Reported measurements

formula, source, electron–phonon coupling constant
"La0.75Al0.25 (amorphous, from thermopower enhancement, splat-cooled)", experimental, 0.96
In, experimental, 0.81
"Nb0.6Mo0.4 (Im-3m, bcc, McMillan)", experimental, 0.41
Nb3Sn, experimental, 1.67